Laboratory data

formula & method & Young's modulus [GPa] \\
\hline
C (graphite, bulk graphite, approximate) & experiment & 27 \\